Ga0.5In0.5As
Band gap: 0.72 eV

gallium arsenide
Band gap: 1.42 eV